Experimental results

[measured] RbH2AsO4 (d36): second-harmonic coefficient = 0.4 pm/V
[measured] NH4H2PO4 (at 1150 nm, d36): second-harmonic coefficient = 0.49 pm/V
[measured] GaS (at 694.3 nm, d16): second-harmonic coefficient = 84 pm/V
[measured] KNbO3 (at 1064 nm, d131 (d15)): second-harmonic coefficient = 9.4 pm/V